Yttrium gallium garnet possesses a band gap of about 6.6 eV. The accepted value for the band gap of Ga₄SnSe₇ is 2.55 eV.